Measured properties

As measured, Cu (general grain boundary, not twin) is found to have a grain-boundary energy of 0.625 J/m².